Reported measurements

Experiments find that S (amorphous, 273.2 K) has a thermal conductivity of 0.002 W/(cm K).
Experiments find that LaS (Fm-3m, ceramic, NaCl type, pressed and sintered, 453 K) has a thermal conductivity of 0.3 W/(cm K).
Experiments find that Si (diamond, 300 K) has a thermal conductivity of 1.4 W/(cm K).
Experiment gives Cr2O3 (solid near its melting point) a thermal conductivity of 0.04 W/(cm K).
Experiment gives InAs (lattice part, 900 K) a thermal conductivity of 0.07 W/(cm K).
Experiments find that SiC has a thermal conductivity of 5 W/(cm K).
Experiments find that Pd (76 K) has a thermal conductivity of 0.8 W/(cm K).
Experiments find that CuInSe2 (I-42d, chalcopyrite) has a thermal conductivity of 0.086 W/(cm K).